Reported measurements

Dy3Al5O12 (garnet, 300 K) | experimental | thermal conductivity 6.1 W/(m K)
Cu (at 0 or 20 C, 293 K) | experimental | thermal conductivity 394 W/(m K)
Cu0.669Mn0.331 (composition read as wt%, 293 K) | experimental | thermal conductivity 13 W/(m K)
H2O (ice, 273 K) | experimental | thermal conductivity 2.2 W/(m K)
W (2500 K) | experimental | thermal conductivity 90 W/(m K)
SiO2 (quartz, along c, 500 K) | experimental | thermal conductivity 6 W/(m K)
Fe (473 K) | experimental | thermal conductivity 57 W/(m K)
ZrSiO4 (I41/amd, ceramic, zircon, 0% porosity, 1073 K) | experimental | thermal conductivity 4.2 W/(m K)
LiYF4 (along c, 298 K) | experimental | thermal conductivity 7.2 W/(m K)
Cu (oxygen-free electronic grade, 298 K) | experimental | thermal conductivity 391 W/(m K)
Al2O3 (ceramic, rough typical value) | experimental | thermal conductivity 30 W/(m K)
Ti2AlC (lattice part, 298 K) | experimental | thermal conductivity 12 W/(m K)
Bi2Te3 (heavily doped thermoelectric material, total conductivity, 273 K) | experimental | thermal conductivity 1.6 W/(m K)
TaC0.99 (average value, 2500 K) | experimental | thermal conductivity 44 W/(m K)
CdS (287 K) | experimental | thermal conductivity 16 W/(m K)
Zn0.97Ni0.03O (polycrystal, 1000 K) | experimental | thermal conductivity 5 W/(m K)
C (graphite, pyrolytic, in the basal plane, 273 K) | experimental | thermal conductivity 2230 W/(m K)
Bi2Te3 | experimental | thermal conductivity 1.5 W/(m K)
ReSi2 (293 K) | experimental | thermal conductivity 19 W/(m K)
Mo (bcc) | experimental | thermal conductivity 139 W/(m K)
AlN (ceramic, hot-pressed, 473 K) | experimental | thermal conductivity 30 W/(m K)
Cu (commercially pure, 873 K) | experimental | thermal conductivity 345 W/(m K)
SiC (ceramic, hot-pressed, dense, <1% foreign phase, 295 K) | experimental | thermal conductivity 80 W/(m K)
Ti3SiC2 (ceramic, 298 K) | experimental | thermal conductivity 43 W/(m K)